| Material | Gap (eV) |
|---|---|
| TlCl | 3.2 |
| Tl₂Te₃ | 0.7 |